Researchers measured H2O (P63/mmc, hexagonal ice) and found that its heat of fusion is 6.007 kJ/mol.
When Ba3(PO4)2 is measured, the heat of fusion is 77.82 kJ/mol.
Researchers measured RbBr (cubic) and found that its heat of fusion is 23.3 kJ/mol.
Researchers measured CaCl2 and found that its heat of fusion is 28.54 kJ/mol.
Researchers measured ErCl3 and found that its heat of fusion is 32.635 kJ/mol.
Researchers measured NaNO2 and found that its heat of fusion is 16.5 kJ/mol.
Researchers measured HgTe and found that its heat of fusion is 36 kJ/mol.
When Zr is measured, the heat of fusion is 20.06 kJ/mol.
When K2SO4 is measured, the heat of fusion is 36.6 kJ/mol.
Researchers measured SiO2 (cristobalite) and found that its heat of fusion is 9.581 kJ/mol.
Researchers measured AgBr and found that its heat of fusion is 9.204 kJ/mol.
When Cs is measured, the heat of fusion is 2.087 kJ/mol.
When P (yellow) is measured, the heat of fusion is 0.643 kJ/mol.
Researchers measured MoO3 and found that its heat of fusion is 48 kJ/mol.
When MoF6 (body-centered cubic) is measured, the heat of fusion is 4.435 kJ/mol.
When Cu is measured, the heat of fusion is 13.26 kJ/mol.
When B (rhombic) is measured, the heat of fusion is 50.2 kJ/mol.
When BeAl2O4 (orthorhombic) is measured, the heat of fusion is 175.73 kJ/mol.
Researchers measured Re2O7 and found that its heat of fusion is 62.76 kJ/mol.
When PbSiO3 is measured, the heat of fusion is 26.02 kJ/mol.
When Ba (β) is measured, the heat of fusion is 7.65 kJ/mol.
When Ga is measured, the heat of fusion is 5.8 kJ/mol.
Researchers measured (PNCl2)3 and found that its heat of fusion is 20.9 kJ/mol.
Researchers measured N2H4 (P21/m, monoclinic) and found that its heat of fusion is 12.66 kJ/mol.
Researchers measured Al2O3 (R-3c, α (corundum)) and found that its heat of fusion is 109 kJ/mol.
When Pt is measured, the heat of fusion is 22.5 kJ/mol.
When CuBr is measured, the heat of fusion is 7.2 kJ/mol.
Researchers measured ZnP2 (tetragonal) and found that its heat of fusion is 37.2 kJ/mol.
Researchers measured Au and found that its heat of fusion is 12.56 kJ/mol.
When P (white (P4)) is measured, the heat of fusion is 0.627 kJ/mol.
When HgBr2 is measured, the heat of fusion is 17.9 kJ/mol.
Researchers measured Au and found that its heat of fusion is 12.97 kJ/mol.